| Compound | Eg (eV) |
|---|---|
| Bi2Pd | 0 |
| Pd3B | 0 |